Task: give the experimental result for Mo.
Answer: Young's modulus 310 GPa

Q: What Young's modulus has been measured for Al2O3 (R-3c, alpha, ruby, 0.75% Cr2O3, 298 K)?
A: 373 GPa.

Task: give the experimental result for Pd (Fm-3m, fcc).
Answer: Young's modulus 128.3 GPa

Q: What Young's modulus has been measured for BiCuSeO (polycrystal, 298 K)?
A: 78.8 GPa.

Task: give the experimental result for Pd64Ni16P20 (amorphous, 298 K).
Answer: Young's modulus 91.9 GPa

Task: give the experimental result for Cu0.584Ni0.416 (polycrystal, wire annealed at 700 C, 292 K).
Answer: Young's modulus 142.9 GPa

Q: What Young's modulus has been measured for SiO2 (amorphous, optical fiber, axial, 296 K)?
A: 69 GPa.

Q: What Young's modulus has been measured for Al2O3 (ceramic, 99.5% dense)?
A: 400 GPa.

Q: What Young's modulus has been measured for Al (99.99% purity, 293 K)?
A: 69 GPa.

Q: What Young's modulus has been measured for Zr (hcp)?
A: 97.5 GPa.

Task: give the experimental result for PbZr0.52Ti0.48O3 (film, mixed (110) and (111) texture, about 700 nm film on Pt/Ti/SiO2/Si).
Answer: Young's modulus 135.8 GPa

Task: give the experimental result for MgO (Fm-3m, NaCl type, along [110]).
Answer: Young's modulus 313 GPa